PbSe (from infrared measurement, 298 K) was studied experimentally, and its static permittivity equals 280.
As measured, Pb0.988(Ti0.48Zr0.52)0.976Nb0.024O3 (ceramic, tetragonal perovskite, free, perpendicular to poling axis) is found to have a static permittivity of 1730.
As measured, CaTiO3 (ceramic, perovskite, at 1 MHz, fired at 1400 C, 298 K) is found to have a static permittivity of 143.
BN (hexagonal, pyrolytic, at 4.8 GHz, in the basal plane, 1573 K) was studied experimentally, and its static permittivity equals 5.215.
As measured, SiO2 (amorphous, film) is found to have a static permittivity of 4.2.
As measured, SiO2 (quartz, at 75 cm wavelength (about 400 MHz), along c) is found to have a static permittivity of 4.6.
As measured, PbZr0.45Ti0.55O3 (film, perovskite, low field 100 V/cm, polycrystalline sol-gel film) is found to have a static permittivity of 1000.
Si (bulk) was studied experimentally, and its static permittivity equals 11.9.
CaSO4(H2O)2 (gypsum, at 300 MHz, principal value K3, along principal axis 3) was studied experimentally, and its static permittivity equals 5.
Ba0.95Ca0.05Ti0.92Sn0.08O3 (ceramic, orthorhombic-tetragonal phase boundary, 298 K) was studied experimentally, and its static permittivity equals 4800.
RbI (Fm-3m, NaCl structure, 350 K) was studied experimentally, and its static permittivity equals 5.
Pb2Bi4Ti5O18 (ceramic, sol-gel, sintered at 1050 C, 95% dense, 298 K) was studied experimentally, and its static permittivity equals 252.
BaTeO3 (ceramic, microwave frequency) was studied experimentally, and its static permittivity equals 10.
As measured, ZnS is found to have a static permittivity of 8.37.
As measured, SrTiO3 (film, MOCVD film in Ru/SrTiO3/Ru capacitor) is found to have a static permittivity of 100.
As measured, Pr2O3 (film, grown by MBE) is found to have a static permittivity of 30.
As measured, Pb0.4Ca0.6Zr0.4Fe0.3Nb0.3O3 (ceramic, at microwave frequency) is found to have a static permittivity of 85.
As measured, Bi0.47Na0.47Ba0.06TiO3 (film, eps33, at 10 or 100 kHz) is found to have a static permittivity of 105.
As measured, La2O3 (gate dielectric material) is found to have a static permittivity of 30.
TiO2 (film, polycrystalline film on sulfur-treated GaAs, post-metallization annealed at 350 C) was studied experimentally, and its static permittivity equals 66.
As measured, TiTe3O8 (ceramic, at 5 GHz, over 95% dense) is found to have a static permittivity of 50.
As measured, Ba8Ta6Ni0.5Mg0.5O24 (ceramic, at microwave frequency) is found to have a static permittivity of 26.6.
As measured, LiNbO3 (along a) is found to have a static permittivity of 75.
As measured, Pb(Mg0.03333Nb0.06667Ti0.9)O3 (film, randomly oriented sputtered film, at 1 kHz, 298 K) is found to have a static permittivity of 500.
C (diamond, table mostly at 300 K) was studied experimentally, and its static permittivity equals 5.5.
NaCl (rock salt, static (infinite wavelength)) was studied experimentally, and its static permittivity equals 6.29.
As measured, CaSO4(H2O)2 (tensor component eps33, 298 K) is found to have a static permittivity of 10.3.
As measured, BaTiO3 (constant stress (free), along [001]) is found to have a static permittivity of 130.
PbZr0.55Ti0.45O3 (film, at 1 kHz, oriented film, along [100]) was studied experimentally, and its static permittivity equals 1250.
Al2O3 (sapphire, one of two anisotropic values) was studied experimentally, and its static permittivity equals 9.4.
As measured, Bi6Te2O15 (ceramic, at microwave frequency) is found to have a static permittivity of 33.
As measured, Ba2NaNb5O15 (constant stress, along a) is found to have a static permittivity of 235.